For Cu2BaSnSe2S2, the gap is around 1.63 eV. Consider Cu4SnS4, which has a gap of 0.92 eV.